Measured properties

In the laboratory, CsI (3d5/2, for I) shows a core-level binding energy of 618.5 eV. In the laboratory, Ce (4p1/2, for Ce) shows a core-level binding energy of 222 eV. According to lab measurements, TiO2 (3p, for Ti) has a core-level binding energy of 37 eV. According to lab measurements, Cu0.9Pd0.1 (3p, 1/2 and 3/2 unresolved, for Cu) has a core-level binding energy of 74.5 eV. According to lab measurements, Li2Si2O5 (polycrystal, orthorhombic, O 1s, bridging oxygen, higher component, recovered after crystallization at 4 GPa, for O) has a core-level binding energy of 533.13 eV. In the laboratory, YBa2Cu3O7 (orthorhombic, O 1s, bulk plane oxygen, for O) shows a core-level binding energy of 528 eV. In the laboratory, Cu0.1Pd0.9 (3d3/2, for Pd) shows a core-level binding energy of 340.3 eV. In the laboratory, Te (4d, for Te) shows a core-level binding energy of 40.6 eV. In the laboratory, Ca10(PO4)6(OH)2 (film, 2p, sputtered in O2, C 1s at 284.6 eV, for P) shows a core-level binding energy of 133.5 eV. In the laboratory, Ir (N7, for Ir) shows a core-level binding energy of 60 eV. According to lab measurements, As20Sb20S60 (amorphous, film, 2p, after 532 nm laser illumination, C 1s at 284.6 eV, for S) has a core-level binding energy of 161.91 eV. According to lab measurements, U (6p1/2, for U) has a core-level binding energy of 26.8 eV.